Values from experiment

GaP (at 590 nm, 297.65 K) was studied experimentally, and its refractive index equals 3.4.
RbH2AsO4 (at 1000 nm, in the basal plane) was studied experimentally, and its refractive index equals 1.5.